According to lab measurements, Pb0.86La0.14(Zr0.30Ti0.70)0.965O3 (ceramic, at 633 nm) has a refractive index of 2.6.

According to lab measurements, Zn(CN)2 (P-43m, at 589 nm, C3, cubic) has a refractive index of 1.5.

According to lab measurements, (NH4)2ZnCl4 (at 589 nm, middle principal value) has a refractive index of 1.6.

According to lab measurements, MgF2 (at 589 nm, tetragonal, along c) has a refractive index of 1.4.

In the laboratory, CdTe (at 10000 nm) shows a refractive index of 2.7.

According to lab measurements, Ag2SO4 (at 589 nm, orthorhombic, greatest principal value) has a refractive index of 1.8.

According to lab measurements, Na3.55K0.11Ca1.99Mg0.03Sr0.02Ba0.03Al8.17Fe0.06Si39.90O96(H2O)28.42 (Cmcm, at 589 nm, mordenite, natural hydrated mineral, composition from same locality, greatest principal value) has a refractive index of 1.5.

In the laboratory, Al2SiO4F2 (at 589 nm, topaz, colorless natural stone, greatest principal value) shows a refractive index of 1.6.

In the laboratory, NaI (undoped) shows a refractive index of 1.8.

According to lab measurements, KH2PO4 (at 488 nm) has a refractive index of 1.5.

According to lab measurements, Li2SiO3 (amorphous, at 589 nm, glass) has a refractive index of 1.6.

According to lab measurements, BaSO4 (Pnma, at 486 nm, baryte, least principal value, 291 K) has a refractive index of 1.6.

In the laboratory, Rb2Mn(SO4)2(H2O)6 (at 434 nm, greatest principal value, 298 K) shows a refractive index of 1.5.

According to lab measurements, K2.5Mg2.1Ca1.4Na0.3Al9.9Si26.5O72(H2O)28.03 (at 589 nm, mazzite, along c) has a refractive index of 1.5.

In the laboratory, Ca1.97Al1.59Mn1.45Si2.98O12(OH) (at 589 nm, epidote, synthetic, least principal value) shows a refractive index of 1.8.

In the laboratory, ZrO(NO3)2(H2O)2 (at 589 nm, greatest principal value) shows a refractive index of 1.6.

According to lab measurements, NiFe2O4 (at 589 nm, trevorite, cubic) has a refractive index of 2.3.

According to lab measurements, CaAl2Si7O18(H2O)6 (at 589 nm, heulandite, single value for anisotropic crystal) has a refractive index of 1.5.

According to lab measurements, YPO4 (I41/amd) has a refractive index of 1.7.

According to lab measurements, (NH4)2UO2(NO3)4(H2O)2 (at 589 nm, greatest principal value) has a refractive index of 1.6.

In the laboratory, Al(OH)3 (powder, at 589 nm, single value for birefringent pigment powder) shows a refractive index of 1.6.

According to lab measurements, Ca(UO2)(CO3)2(H2O)5 (at 589 nm, zellerite, greatest principal value) has a refractive index of 1.7.

In the laboratory, NaNO2 (at 1064 nm, orthorhombic, least principal value) shows a refractive index of 1.3.

According to lab measurements, P (at 589 nm, optically isotropic form) has a refractive index of 2.1.